{"formula": "SnO2 (P42/mnm, rutile, direct, E perpendicular to c, alpha squared extrapolation, optical absorption, in the basal plane, 298 K)", "source": "lab-measured", "optical gap [eV]": 3.48}
{"formula": "In0.83Ga0.17O (film, 10 nm ALD film, formula gives cation ratio only, oxygen content nominal)", "source": "lab-measured", "optical gap [eV]": 3.68}
{"formula": "ZrScW2PO12 (Pbcn, orthorhombic, direct-gap Tauc extrapolation, UV-vis absorption, 298 K)", "source": "lab-measured", "optical gap [eV]": 3.23}
{"formula": "InSb (absorption edge of substrate, infrared transmission)", "source": "lab-measured", "optical gap [eV]": 0.16}
{"formula": "In2Se3 (film, electrodeposited film, near stoichiometric, no XRD peaks, reflection absorption)", "source": "lab-measured", "optical gap [eV]": 1.6}
{"formula": "CuInSe2 (film, two-stage selenization, Cu:In:Se = 24.8:24.9:50.3, approximate, 298 K)", "source": "lab-measured", "optical gap [eV]": 1.02}
{"formula": "ZnO (film, wurtzite, direct, hydrothermal epitaxial film on mica, Tauc plot, 298 K)", "source": "lab-measured", "optical gap [eV]": 3.25}
{"formula": "ZnO (P63mc, film, wurtzite, approximate value)", "source": "lab-measured", "optical gap [eV]": 3.3}
{"formula": "SrTiO3 (powder, indirect, nanosheet powder, UV-vis diffuse reflectance)", "source": "lab-measured", "optical gap [eV]": 3.2}
{"formula": "Ga2O3 (β, absorption edge for E parallel to a, undoped (001) crystal, along a, 298 K)", "source": "lab-measured", "optical gap [eV]": 4.55}
{"formula": "LiNbO3 (film, direct allowed, RF sputtered at 550 C over erosion zone, as-grown, high defect density, optical absorption)", "source": "lab-measured", "optical gap [eV]": 3.8}
{"formula": "Cu2O (film, direct allowed transition, Tauc plot, 298 K)", "source": "lab-measured", "optical gap [eV]": 2.05}